Reported measurements

Q: What ordered moment has been measured for FeV (ordered alloy, average Fe moment, for Fe)?
A: 0.91 μB.

Task: give the experimental result for Cr (bcc, for Cr).
Answer: ordered moment 0.5 μB

Q: What ordered moment has been measured for Fe0.5Ni0.5 (for Ni)?
A: 0.67 μB.

Q: What ordered moment has been measured for ErBa2Cu3O7 (rare-earth sublattice, ordered state, for Er)?
A: 4.9 μB.

Task: give the experimental result for TbFeO3 (Pnma, for Tb, 1.5 K).
Answer: ordered moment 8.6 μB

Task: give the experimental result for Mn3.5Co0.5N (Pm-3m, powder, antiperovskite, Mn(I), 3c site, canted antiferromagnetic phase, for Mn, 130 K).
Answer: ordered moment 1.7 μB

Task: give the experimental result for ZnV2O4 (for V, 4.2 K).
Answer: ordered moment 0.8 μB

Task: give the experimental result for Y2Fe14B (Fe5 site (16k1), for Fe, 4.2 K).
Answer: ordered moment 2.25 μB